compound, source, bond length [Å]
Cr(NH3)6ZnCl5 (for Cr-N), experimental, 2.071
"Mn2P2O7 (average, bridging O, for P-O)", experimental, 1.57
"FeAsS (P21/c, arsenopyrite, for Fe-As)", experimental, 2.32
"LiF (for Li-F, 100 K)", experimental, 1.996
"Ne (Fm-3m, fcc, for Ne-Ne, 4 K)", experimental, 3.16
"Ca (for Ca-Ca, 298 K)", experimental, 3.95
"Ba1.14Mo8O16 (Mo1-O1 capping, distorted cluster, for Mo-O)", experimental, 2.082
"Dy4B4O11F2 (C2/c, mean in BO3 groups, for B-O, 293 K)", experimental, 1.376
"Mn2O3 (Mn2O3 type, for Mn-O)", experimental, 2.02
"Cd4As2I3 (Pa-3, for As-As)", experimental, 2.4
"Zn3(PO4)2 (C2/c, α, mean over the other of two ZnO4 tetrahedra, for Zn-O)", experimental, 1.98
"TiO2 (I41/amd, anatase, shortest, four of six bonds, for Ti-O)", experimental, 1.937
"Pu (γ (orthorhombic), for Pu-Pu)", experimental, 3.026
"Na2Cu(CO3)2 (short equatorial bonds of elongated CuO6 octahedron, for Cu-O)", experimental, 1.93
"LiAlSiO4 (β-eucryptite, mean, tetrahedral Li1 site, for Li-O)", experimental, 1.964
"In2Se3 (β, wurtzite superstructure, tetrahedral In, for In-Se)", experimental, 2.51
NaAlFAsO4 (for As-O), experimental, 1.68
"LiN2H3BH3 (P21/c, α, for N-N, 298 K)", experimental, 1.469
"Zn3As2 (P42/nmc, for Zn-As)", experimental, 2.43
"K2CS3(H2O) (P21/c, C-S(2), for C-S)", experimental, 1.72
"FeCl2(H2O)2 (C2/m, for Fe-O)", experimental, 2.075
"(NH4)2SO4 (paraelectric, N(2)-H(7), for N-H, 298 K)", experimental, 0.98
"KN3 (I4/mcm, for K-N)", experimental, 2.97
"YBa2Cu3O7 (Ba-O(3), for Ba-O)", experimental, 2.94